Laboratory data

By experiment, one obtains for Eu2O3 (film, ALD film) a static permittivity of 11.

Measurements on CuO (monoclinic) yield a static permittivity of 18.

By experiment, one obtains for Pb(Mn0.0333Nb0.0667Zr0.468Ti0.432)O3 (film, perovskite, at 1 kHz, sputtered 0.3 um film, 298 K) a static permittivity of 886.

Measurements on Sr2PrSbO6 (tetragonal, at 1 MHz) yield a static permittivity of 11.